Measured properties

According to lab measurements, Bi2Sr2CaCu2O8 (Tc about 87 K, in the basal plane, 300 K) has a resistivity of 180 μΩ cm. According to lab measurements, Al (face-centered cubic) has a resistivity of 2.7 μΩ cm. In the laboratory, Al0.945Mg0.055 (polycrystal, 273 K) shows a resistivity of 5 μΩ cm. According to lab measurements, TiO (cubic) has a resistivity of 400 μΩ cm. In the laboratory, Zn (hcp, 273 K) shows a resistivity of 5.5 μΩ cm. According to lab measurements, Ag0.899Pd0.101 (300 K) has a resistivity of 6 μΩ cm. According to lab measurements, Zn (commercial purity, typical) has a resistivity of 6 μΩ cm. In the laboratory, Mg (conductivity, 298 K) shows a resistivity of 4.3 μΩ cm. In the laboratory, Re (hexagonal close-packed) shows a resistivity of 19 μΩ cm. In the laboratory, TaSi2 (bulk material, depends strongly on preparation) shows a resistivity of 46 μΩ cm. According to lab measurements, Bi (rhombohedral, 273 K) has a resistivity of 107 μΩ cm. According to lab measurements, HfC (Fm-3m, NaCl type, sample may be porous (about 80% dense), 240 K) has a resistivity of 49 μΩ cm. In the laboratory, Ni0.885Cr0.115 (273 K) shows a resistivity of 70 μΩ cm. According to lab measurements, Os (ideal part, residual resistivity subtracted, 900 K) has a resistivity of 26 μΩ cm. In the laboratory, TiO (Fm-3m, NaCl type, 300 K) shows a resistivity of 300 μΩ cm. In the laboratory, Sn (β, metallurgical tin) shows a resistivity of 12 μΩ cm. In the laboratory, Mn2Al3 (298 K) shows a resistivity of 500 μΩ cm. According to lab measurements, HfB2 has a resistivity of 9.1 μΩ cm. In the laboratory, Zn (printed as conductivity, 293 K) shows a resistivity of 5.9 μΩ cm. In the laboratory, PrSi2 (tetragonal) shows a resistivity of 202 μΩ cm. In the laboratory, Ni (polycrystal, 10 um grain size) shows a resistivity of 7.5 μΩ cm. According to lab measurements, C (P63/mmc, graphite, natural crystals; synthetic graphite far higher, along c, 300 K) has a resistivity of 3000 μΩ cm. In the laboratory, C6HNO3 (conductivity, in the basal plane, 298 K) shows a resistivity of 4 μΩ cm. According to lab measurements, Pt0.826Rh0.174 (273 K) has a resistivity of 18 μΩ cm.